It takes 4.5 eV to lift an electron across the band gap of CaGdAlO4. GdBrH2's band gap is 2.66 eV. LaGdCuO4 has a band gap of around 1.8 eV. Gd is a metallic conductor, and has no band gap.